Laboratory data

Q: What density has been measured for CuGaTe2 (I-42d, chalcopyrite)?
A: 6 g/cm³.

Task: give the experimental result for Cu2MnGeS4 (orthorhombic).
Answer: density 4.1 g/cm³

Q: What density has been measured for P3N3Cl4Br2 (293 K)?
A: 2.4 g/cm³.

Q: What density has been measured for Zn2AsO4(OH)(H2O) (legrandite)?
A: 4 g/cm³.

Q: What density has been measured for PbSnS2 (Pnma, teallite)?
A: 6.4 g/cm³.

Q: What density has been measured for Li3Na3(AlF6)2?
A: 2.8 g/cm³.

Task: give the experimental result for Ca (293 K).
Answer: density 1.5 g/cm³

Q: What density has been measured for Pt (listed as specific gravity)?
A: 21 g/cm³.

Q: What density has been measured for CsIBr2 (orthorhombic)?
A: 4.2 g/cm³.

Q: What density has been measured for SiC (theoretical (fully dense) density)?
A: 3.2 g/cm³.

Task: give the experimental result for PbCrO4 (P21/c, crocoite).
Answer: density 6 g/cm³

Q: What density has been measured for RbCl (222 K)?
A: 2.8 g/cm³.